Values from experiment

composition	band gap (lab-measured) [eV]
SnO2 (direct, dipole-forbidden, 298 K)	3.6
AgBr (liquid-helium temperature where available)	2.71
Bi2Te2Se (maximum of Bi2Te3-Bi2Se3 solid solutions, near this composition)	0.29
Al0.52In0.48As (298 K)	1.47
SnO2 (0 K)	3.6
BP (F-43m, sphalerite, approximate; low-temperature form, 298 K)	2.1
NiF2	9.0
Si (Fd-3m, type II clathrate, guest-free clathrate, approximate, direct and indirect nearly degenerate)	1.9
KBr (photoconductivity threshold, 77 K)	7.8
HgS (cinnabar (α, hexagonal))	2.1
InAs (zincblende, direct, 0 K)	0.43
MnTe (F-43m, zinc blende, s-p band gap, at low temperature, epitaxial layers in heterostructures, optical measurements)	3.2
UO2	2.1
In2Se3	1.36
CdSe (P63mc, wurtzite, direct, 300 K)	1.72
Cs5BiP4Se12 (Pmc21, nearly direct, nanofibers)	1.85
CsCdTbSe3 ((001) face, orthorhombic)	2.6
GaN (F-43m, β, direct, 300 K)	3.23
TeO2	4.0
CuCl (at the zone centre)	3.3
Zn3P2	1.6
GaN (F-43m, film, zincblende, direct, ellipsometry)	3.17
CuFeS2 (I-42d, chalcopyrite, natural sample, 298 K)	0.5
PbI2 (hexagonal)	2.3